Ag (fcc, 423 K) by measurement -> resistivity 2.39 μΩ cm
Ta (300 K) by measurement -> resistivity 13.48 μΩ cm
Bi (heading says room temperature, text says near 0 C, in the basal plane) by measurement -> resistivity 109 μΩ cm
W (Im-3m, bcc, 295 K) by measurement -> resistivity 5.32 μΩ cm
NbSi2 (film, metal reacted on polysilicon) by measurement -> resistivity 50 μΩ cm
Co (hcp, 273 K) by measurement -> resistivity 5.2 μΩ cm
Mg (at normal temperature, along c) by measurement -> resistivity 3.78 μΩ cm
W2B5 (W2B5 type) by measurement -> resistivity 21 μΩ cm
Pd (annealed at 650 C, 1073 K) by measurement -> resistivity 36.7 μΩ cm
Ti2AlC0.5N0.5 (MAX phase, residual resistivity ratio 2.86, 300 K) by measurement -> resistivity 36 μΩ cm
Na1.9Cu2Se2(Cu2O) (p-type metallic, Na-deficient, 298 K) by measurement -> resistivity 110 μΩ cm
U (orthorhombic, 300 K) by measurement -> resistivity 30.9 μΩ cm
Mg (99+% purity, 293 K) by measurement -> resistivity 4.5 μΩ cm
Nd (polycrystal, 273.2 K) by measurement -> resistivity 61 μΩ cm
Al (Fm-3m, fcc, 273 K) by measurement -> resistivity 2.6 μΩ cm
Fe0.952Ni0.048 (95 wt% Fe, 400 K) by measurement -> resistivity 26.8 μΩ cm